Reported measurements

Q: What superconducting temperature has been measured for K0.9Bi0.1BiO3 (cubic perovskite)?
A: 10.2 K.

Q: What superconducting temperature has been measured for Ti0.4V0.6 (bcc)?
A: 8 K.

Q: What superconducting temperature has been measured for La1.94Ba0.06CuO4?
A: 16.5 K.

Task: give the experimental result for BaPb0.7Bi0.3O3 (approximate maximum, x about 0.3).
Answer: superconducting temperature 12 K

Q: What superconducting temperature has been measured for Ga (film)?
A: 8.4 K.

Q: What superconducting temperature has been measured for YBa2Cu3O7 (film, zero resistance, MOCVD at 850 C in 3.6 Torr O2)?
A: 92 K.

Task: give the experimental result for CuBa2Ca3Cu4O11.
Answer: superconducting temperature 117 K

Task: give the experimental result for Nb (film).
Answer: superconducting temperature 10.1 K

Task: give the experimental result for Tl2Ba2Ca2Cu3O10 (ceramic, 2223, tetragonal, diamagnetic onset; annealed 2 h at 750 C in sealed evacuated quartz; nominal Tl1.7Ba2Ca2.3Cu3Oz).
Answer: superconducting temperature 124.5 K

Task: give the experimental result for Yb2Ba4Cu7O15 (Cmmm, 247, maximum Tc; O15-delta).
Answer: superconducting temperature 86 K

Task: give the experimental result for La1.8Ba0.2CuO4 (onset, oxygen content 4-y).
Answer: superconducting temperature 37 K

Q: What superconducting temperature has been measured for YBa2Cu2.85Ga0.15O7 (tetragonal, oxygen slightly below 7)?
A: 81 K.

Task: give the experimental result for Tl2Ba2Ca2Cu3O10 (optimum hole doping, oxygen content 10+x).
Answer: superconducting temperature 125 K

Q: What superconducting temperature has been measured for Bi2Sr2CaCu2O8?
A: 95 K.

Task: give the experimental result for Pb.
Answer: superconducting temperature 7.18 K

Task: give the experimental result for Hg0.9Ba2CuO4 (1201, midpoint, as-synthesised).
Answer: superconducting temperature 81 K

Task: give the experimental result for Ga (amorphous, film, deposited on cryogenic substrate).
Answer: superconducting temperature 8.4 K

Task: give the experimental result for YbC6 (first stage).
Answer: superconducting temperature 6.5 K

Task: give the experimental result for Mo3P (body-centred tetragonal).
Answer: superconducting temperature 5.3 K

Task: give the experimental result for N0.76Nb0.85Zr0.15.
Answer: superconducting temperature 14.16 K

Task: give the experimental result for Bi0.56Pb0.44.
Answer: superconducting temperature 8.8 K

Task: give the experimental result for Sr6Cu5O11 (film, onset, metastable, epitaxial on SrTiO3).
Answer: superconducting temperature 45 K

Q: What superconducting temperature has been measured for Tl2Ba2Ca2Cu3O10 (midpoint, almost single-phase, Ca-rich Tl-poor nominal composition, oxygen content 10-delta)?
A: 128 K.

Q: What superconducting temperature has been measured for Mo (film, thin film, approximate, depends on deposition temperature)?
A: 5 K.

Task: give the experimental result for Nb3Sn (cubic).
Answer: superconducting temperature 18 K

Q: What superconducting temperature has been measured for Li0.5ZrSe2?
A: 1.8 K.

Task: give the experimental result for Tl1.51Ba2CaCu2O7.32 (tetragonal, as-quenched, prepared in gold foil).
Answer: superconducting temperature 80 K

Task: give the experimental result for Hg (α).
Answer: superconducting temperature 4.2 K

Q: What superconducting temperature has been measured for Sn (white tin (tetragonal))?
A: 3.7 K.

Q: What superconducting temperature has been measured for TlBa2Ca2Cu3O8.5?
A: 110 K.

Q: What superconducting temperature has been measured for YBa2Cu4O8 (approximate value)?
A: 74 K.

Task: give the experimental result for ZrNi2Ga (Fm-3m, polycrystal, Heusler).
Answer: superconducting temperature 2.9 K